Reported measurements

According to lab measurements, Fe has an elastic constant C12 of 135 GPa.
In the laboratory, Ta shows an elastic constant C12 of 158 GPa.